In the laboratory, Ta (adiabatic, 298 K) shows an elastic constant C11 of 261 GPa.